Reported measurements

In the laboratory, CdSe (hexagonal, 298 K) shows a spin-orbit splitting of the valence band of 0.42 eV.